Values from experiment

composition	band gap (lab-measured) [eV]
Si (α)	1.1
MgBi2O6 (P42/mnm, trirutile)	1.61